Li2ZnSnS4 is known to have a forbidden gap of 2.87 eV. YbInCu4 has a forbidden gap of 0 eV. It is a metal.